Values from experiment

[measured] BaGe3O6(OH)2 (C2/c, Ge(2) site, shortest, to OH, for Ge-O): bond length = 1.819 Å